Values from experiment

Experiments find that CrBr2 (C2/m, four short in-plane bonds, for Cr-Br) has a bond length of 2.54 Å.

Experiments find that PdO (for Pd-O) has a bond length of 2 Å.

Experiment gives NH4N3 (Pmna, N(2)-N(3), second azide ion, for N-N) a bond length of 1.17 Å.

Experiments find that Li2Te (antifluorite, for Li-Te) has a bond length of 2.815 Å.

Experiment gives CaAl2Si2O8 (P-1, anorthite, mean of T2ooi site, for Al-O) a bond length of 1.753 Å.

Experiment gives PuNi2 (Fd-3m, Cu2Mg type, for Ni-Ni) a bond length of 2.525 Å.

Experiments find that Na2AuBi (orthorhombic Na2AuBi type, for Au-Au) has a bond length of 2.924 Å.

Experiments find that Ir (Fm-3m, fcc, for Ir-Ir) has a bond length of 2.7 Å.

Experiments find that CuCl2(H2O)2 (shortest bonds of distorted octahedron, for Cu-O) has a bond length of 1.96 Å.

Experiments find that TiO2 (P42/mnm, rutile, two long apical bonds, for Ti-O) has a bond length of 1.98 Å.

Experiment gives Rb9O2 (shortest, within cluster, for Rb-Rb) a bond length of 3.54 Å.

Experiment gives (XeF5)2PdF6 (axial F, for Xe-F) a bond length of 1.813 Å.

Experiment gives Ca3Na2Cl(SO4)2B5O8(OH)2 (mean over BO4 tetrahedra, for B-O) a bond length of 1.487 Å.

Experiments find that Ni5SnB2O10 (Pnma, B(1) site, one of three distances, for B-O) has a bond length of 1.4 Å.

Experiments find that Cs (Im-3m, bcc, for Cs-Cs) has a bond length of 5.31 Å.

Experiment gives LiMoO2AsO4 (As5+, shortest of four, refinement with R 4.41, for As-O) a bond length of 1.665 Å.

Experiment gives Mn3Zn0.96N (Pm-3m, polycrystal, antiperovskite, for Mn-N, 295 K) a bond length of 1.9499 Å.

Experiments find that RbFeF4 (α, mean of 6 neighbours, for Rb-F) has a bond length of 2.78 Å.

Experiments find that Th(NO3)4(H2O)5 (water 1, H2, for O-H) has a bond length of 0.95 Å.

Experiment gives Kr (Fm-3m, fcc, extrapolated to 0 K, for Kr-Kr, 0 K) a bond length of 4.01 Å.

Experiment gives HoBr3 (for Ho-Br) a bond length of 2.825 Å.

Experiments find that Ba3C60 (Pm-3n, powder, A15, for C-C) has a bond length of 1.47 Å.

Experiments find that Rb2PdCl4 (P4/mmm, tetragonal, for Pd-Cl) has a bond length of 2.309 Å.

Experiments find that CdGaF5(H2O)7 (P-1, triclinic, for Ga-O) has a bond length of 2 Å.